Experimental results

formula	size of the conduction band offset (experimental) [eV]
ZnSe (between Gamma conduction band edges, with BeTe, BeTe's edge is higher)	2.3
Ga2O3 (amorphous In2O3 by ALD, with In2O3)	0.39